Reported measurements

formula, source, effective paramagnetic moment [μB]
NaMnF4 (for Mn), measured, 4.84
"VF2 (for V, 300 K)", measured, 3.36
"RbNiCl3 (polycrystal, for Ni)", measured, 3.34
"GdB6 (for Gd, 623 to 1033 K)", measured, 7.63
Er3Al2 (for Er), measured, 9.6
EuO (for Eu), measured, 7.94
"K2ReF6 (moment at 300 K, for Re, 300 K)", measured, 3.3
FeSO4(H2O)7 (for Fe), measured, 5.2
"MnAl2O4 (Fd-3m, cubic, for Mn)", measured, 5.13
Cs2Mo(NO)Cl4(H2O) (for Mo), measured, 1.77
EuBr2 (for Eu), measured, 7.9
"LaCo2P2 (for Co, along [100])", measured, 1
"HoPd2Sn (Fm-3m, L2_1 (Heusler), for Ho)", measured, 10.67
"Cr0.5Cu0.5PS3 (Curie-Weiss fit above 60 K, for Cr)", measured, 4.08
ErP (for Er), measured, 9.3
"MgAl0.1Mn1.9O4 (tetragonal spinel, for Mn)", measured, 5.08